Measured properties

formula, source, melting point [°C]
NiI2, measured, 760
"ZnGd2S4 (I-43d, Th3P4 type, congruent)", measured, 1580
TeBr2I2, measured, 325
CsCl (cubic), measured, 646